Laboratory data

composition & method & monoclinic angle β [°] \\
\hline
NaCa2Be3Si4O13(OH)(H2O)2 (alflarsenite) & experiment & 111.29 \\
Cd4GeS6 (monoclinic) & experiment & 110.2 \\
CsDyP2O7 & experiment & 104.11 \\
CaLa0.25Y0.75MnTiO6 (distorted perovskite, pseudocell referred to perovskite subcell, a = c; sample contains some Y2O3, 298 K) & experiment & 90.9 \\
CaAl4O7 (grossite) & experiment & 107 \\
Zn2(OH)AsO4(H2O) (legrandite) & experiment & 104.2 \\
Ca2Os3B5 & experiment & 139.5 \\
Pb2SO5 (lanarkite) & experiment & 115.79 \\
Nd2Te4O11 & experiment & 106.02 \\
SnBr4 (monoclinic) & experiment & 102.56 \\
Na2LiCuF6 (cryolite type) & experiment & 90.3 \\
AgCrP2O7 (NaFeP2O7 (II) type) & experiment & 111.8 \\
NaAlSi3O8 (albite) & experiment & 116.5 \\
InPO4(H2O)2 (β, monoclinic) & experiment & 91.5 \\
Rb8Ta6O19(H2O)14 (monoclinic) & experiment & 100.06 \\
Ca2Al4Si4O15(OH)2(H2O)4 (partheite) & experiment & 91.47 \\
CaFe4O7 & experiment & 96.5 \\
Pu (α, monoclinic) & experiment & 101.89 \\
Yb2WO6 & experiment & 104.42 \\
Mn3(PO4)2(H2O)7 (switzerite) & experiment & 110.05 \\
K10InNbAs6 (monoclinic) & experiment & 91.112 \\
Cs3AsGeSe5 (monoclinic) & experiment & 98.77 \\
Nd2(WO4)3 (monoclinic, 298 K) & experiment & 109.77 \\
InSn2Bi3Se8 (monoclinic) & experiment & 115.73 \\
Pb2TiOF(SeO3)2Cl (monoclinic) & experiment & 111.19 \\
Ca6(H2O)6Mn9O6(PO4)9(H2O)3 (robertsite) & experiment & 96 \\
Al0.58Li0.32MnO2(OH)2 (lithiophorite, monoclinic) & experiment & 100.5 \\
NaK3P2O7(H2O)4 & experiment & 92.54 \\
Ag4Zr(S2O7)4 & experiment & 117.84 \\
Ba2CaNiAl2F14 (BaMnGaF7 type) & experiment & 91.97 \\
Yb2Si2O7 (powder, type C (monoclinic)) & experiment & 101.84 \\
Sm2O3 (B, monoclinic) & experiment & 99.96 \\